Measured properties

compound & method & optical gap [eV] \\
\hline
Pb7S2Br10 (P63/m, approximate value, reflection spectra) & experiment & 2.0 \\
Pr0.6Ca0.4MnO3 (perovskite, charge-ordered state, approximate, optical conductivity, 10 K) & experiment & 0.2 \\
Ga2O3 (monoclinic, absorption edge, E parallel to c, polarized optical transmission, along c) & experiment & 4.6 \\
TiO2 (rutile, direct transitions) & experiment & 3.2 \\
ZnS (film, Mn-doped, direct, zincblende-dominated, deposited at 150 C, Tauc plot) & experiment & 3.3 \\
SnO2 (absorption edge extrapolation) & experiment & 3.7 \\
CdO (mostly optical data, may exceed electronic gap) & experiment & 2.1 \\
ZnO (P63mc, film, wurtzite, doped with 3 at.% F, Burstein-Moss shifted, Tauc plot) & experiment & 3.3 \\
As30Ge10S60 (amorphous, film, as-deposited, normal-incidence evaporation, Tauc plot) & experiment & 2.3 \\
Fe2O3 (R-3c, powder, α, indirect, includes exciton absorption, UV-visible DRS) & experiment & 2.0 \\
In2O3 (film, direct allowed, 50 nm thick, annealed at 400 C, Tauc plot) & experiment & 3.6 \\
SnSe2 (film, film by spray pyrolysis at 523 K) & experiment & 1.4 \\
Cu2BaSnS4 (film, trigonal, approximate value, UV-Vis Tauc plot) & experiment & 1.8 \\
TiO2 (film, indirect Tauc plot, chemical bath film annealed at 500 C, Tauc plot) & experiment & 3.2 \\
Ge20Sn10Se70 (amorphous, film, Tauc plot) & experiment & 1.7 \\
SnSe (film, direct, thermally evaporated, substrate at 350 K, optical absorption) & experiment & 1.5 \\
InGaZnO4 (amorphous, film, high-quality film, In:Ga:Zn = 1:1:1, approximate, Tauc plot) & experiment & 3.2 \\
SnS (film, orthorhombic, indirect, chemical bath deposited at 40 °C, pH 11) & experiment & 1.1 \\
V2O5 (Pmmn, orthorhombic, direct allowed edge, diffuse reflectance, 298 K) & experiment & 2.3 \\
IrS2 (298 K) & experiment & 0.9 \\
Zn4Sb3 (film, β, direct, thermally evaporated, 327 nm thick, UV-Vis Tauc plot, 298 K) & experiment & 1.3 \\
SnS2 (n-type, chlorine vapor transport grown) & experiment & 2.2 \\
CdS (film, direct, co-sputtered film, Tauc plot) & experiment & 2.4 \\
LaGdCuO4 (charge-transfer absorption peak position, excitonic, reflectivity, in the basal plane, 290 K) & experiment & 1.8 \\
ZnO (film, hexagonal, direct, pulsed laser deposited, annealed at 473 K, Tauc plot) & experiment & 3.3 \\
BaTiO3 (Pm-3m, powder, cubic, UV-vis absorption) & experiment & 3.2 \\
Si (amorphous, unhydrogenated a-Si) & experiment & 1.6 \\
SrTiO3 (Pm-3m, cubic perovskite, absorption, 296 K) & experiment & 3.4 \\
CdTe (amorphous, film, direct, 1100 A thick evaporated film, optical transmission) & experiment & 1.6 \\
CuSbSe2 (film) & experiment & 1.2 \\
Ge0.07GaN (P63mc, film, wurtzite, direct, sputtered at 150 W, nominal composition, UV-Vis Tauc plot, 298 K) & experiment & 3.0 \\
LiNbO3 (film, direct, polycrystalline, annealed at 650 C, optical absorption) & experiment & 4.4 \\